- Fe52Co10Nb8B30 (amorphous): saturation magnetisation (lab-measured) 0.63 T
- Ni0.795Fe0.180Mo0.025 (4-79 Permalloy, 4 wt% Mo, 79 wt% Ni, typical value): saturation magnetisation (lab-measured) 0.8 T
- Ni0.4Zn0.6Mn0.02Fe1.9O4 (ceramic, at sample density 5.20 g/cm3, not corrected to X-ray density, 298 K): saturation magnetisation (lab-measured) 0.406 T
- Tb0.32(Fe0.45Co0.55)0.68 (amorphous, film, approximate, spontaneous, annealed at 250 C): saturation magnetisation (lab-measured) 0.3 T
- MgFe2O4 (spinel, 0 K): saturation magnetisation (lab-measured) 0.176 T
- Fe (0 K): saturation magnetisation (lab-measured) 2.194 T
- Sm0.6Er0.4FeO3 (orthorhombically distorted perovskite): saturation magnetisation (lab-measured) 0.00829 T
- Fe (Im-3m, bcc, 0 K): saturation magnetisation (lab-measured) 2.202 T